[experimental] MgCl2 (at 589 nm, least principal value): refractive index = 1.59
[experimental] MgSnCl6(H2O)6 (at 589 nm, along c, 298 K): refractive index = 1.597
[experimental] TiO2 (at 589 nm, tetragonal, in the basal plane): refractive index = 2.616
[experimental] GaP (at 77800 nm): refractive index = 3.383
[experimental] Ca7(SiO4)2(PO4)2 (at 589 nm, nagelschmidtite, α, natural, near ideal composition, in the basal plane): refractive index = 1.68
[experimental] ZrO2 (film, approximate): refractive index = 2.1
[experimental] ZnSe (at 580 nm, CVD material, 298 K): refractive index = 2.6312
[experimental] InP (at 590.4 nm, 524 K): refractive index = 3.6062
[experimental] Ag (at 500 nm): refractive index = 0.11
[experimental] CaAl2Si2O8 (at 589 nm, anorthite, high-temperature modification, least principal value): refractive index = 1.575
[experimental] ZnS (film, at 550 nm, indicative, varies with preparation): refractive index = 2.356
[experimental] Mg2Al2SiO5(OH)4 (at 589 nm, amesite, greatest principal value): refractive index = 1.611